Reported measurements

[lab-measured] Ba0.85Ca0.15Ti0.9Zr0.1O3 (tetragonal, with 0.06 wt% Pr2O3 added): piezoelectric coefficient d33 = 460 pC/N
[lab-measured] BaTiO3 (ceramic, poled, 298 K): piezoelectric coefficient d33 = 191 pC/N
[lab-measured] Na0.5K0.5NbO3 (film, pseudocubic, effective, sputtered film on Pt/Ti/SiO2/Si): piezoelectric coefficient d33 = 74 pC/N
[lab-measured] Ba0.98Ca0.02Ti0.94Sn0.06O3 (orthorhombic, with 0.1 wt% HfO2 added): piezoelectric coefficient d33 = 430 pC/N
[lab-measured] PbTiO3 (P4mm, tetragonal perovskite): piezoelectric coefficient d33 = 117 pC/N
[lab-measured] Bi0.47Na0.47Ba0.06TiO3 (Bridgman-grown, highest value): piezoelectric coefficient d33 = 160 pC/N
[lab-measured] BaTiO3: piezoelectric coefficient d33 = 85.6 pC/N
[lab-measured] PbNb2O6 (ceramic, poled piezoelectric ceramic): piezoelectric coefficient d33 = 80 pC/N
[lab-measured] BaTiO3 (tetragonal, poled multidomain, 90° domain size 22 um, along [111], 298 K): piezoelectric coefficient d33 = 256 pC/N
[lab-measured] PbNb2O6 (ceramic, orthorhombic, poled, 91.8% dense, at 120 Hz): piezoelectric coefficient d33 = 58 pC/N
[lab-measured] Bi4Ti2.96Ta0.04O12 (ceramic, 298 K): piezoelectric coefficient d33 = 20 pC/N
[lab-measured] Bi0.875Sm0.125FeO3 (rhombohedral): piezoelectric coefficient d33 = 45 pC/N
[lab-measured] Bi0.73Ba0.27Fe0.69Zn0.02Ti0.29O3 (ceramic, perovskite, Mn-doped, poled, 298 K): piezoelectric coefficient d33 = 145 pC/N
[lab-measured] Ba0.76Bi0.12Na0.12TiO3 (ceramic): piezoelectric coefficient d33 = 55 pC/N
[lab-measured] Na0.5Bi2.5Nb2O9 (ceramic, bismuth layer structure (m=2), approximate, stable after annealing up to 700 C, 298 K): piezoelectric coefficient d33 = 11 pC/N
[lab-measured] Na0.5Bi0.5TiO3 (R3c, rhombohedral R3c, 298 K): piezoelectric coefficient d33 = 91 pC/N
[lab-measured] K0.475Na0.475Sr0.05Nb0.95Ti0.05O3 (ceramic, 298 K): piezoelectric coefficient d33 = 200 pC/N
[lab-measured] (K0.4425Na0.52Li0.0375)(Nb0.8825Sb0.07Ta0.0475)O3 (ceramic, poled, peak value at optimised sintering and poling): piezoelectric coefficient d33 = 313 pC/N
[lab-measured] Ba0.777Pb0.090Ca0.133TiO3 (ceramic, tetragonal perovskite, poled): piezoelectric coefficient d33 = 60 pC/N
[lab-measured] (K0.5Na0.5)0.97Bi0.01(Nb0.98Zr0.02)O3 (ceramic, poled at 100 °C): piezoelectric coefficient d33 = 161 pC/N
[lab-measured] PbNb2O6 (ceramic, 298 K): piezoelectric coefficient d33 = 85 pC/N
[lab-measured] Pb0.93La0.07(Zr0.65Ti0.35)0.9825O3 (ceramic, poled ceramic): piezoelectric coefficient d33 = 400 pC/N
[lab-measured] K0.475Na0.475Li0.05NbO3 (Bridgman grown): piezoelectric coefficient d33 = 405 pC/N
[lab-measured] PbTi0.3626Zr0.5684V0.049Cd0.01W0.01O3 (ceramic, poled): piezoelectric coefficient d33 = 280 pC/N
[lab-measured] AlN (film, effective thin-film coefficient d33,f): piezoelectric coefficient d33 = 3.9 pC/N
[lab-measured] CaBi4Ti4O15 (film, effective, 500 nm film on Pt foil, a/b-axis oriented, crystallized in air, poled at 60 V): piezoelectric coefficient d33 = 140 pC/N
[lab-measured] Bi0.71Ba0.29Fe0.71Ti0.29O3 (ceramic, excess Bi added): piezoelectric coefficient d33 = 120 pC/N
[lab-measured] PbTiO3: piezoelectric coefficient d33 = 83.7 pC/N
[lab-measured] CaBi2Ta2O9 (ceramic, 298 K): piezoelectric coefficient d33 = 5.4 pC/N
[lab-measured] ZnO (P63mc, wurtzite, approximate value): piezoelectric coefficient d33 = 10 pC/N
[lab-measured] K0.5Na0.5NbO3 (ceramic, poled ceramic, 298 K): piezoelectric coefficient d33 = 80 pC/N
[lab-measured] PbMg0.233Nb0.467Ti0.3O3 (<001>-oriented commercial crystal, SICCAS, along [001]): piezoelectric coefficient d33 = 2000 pC/N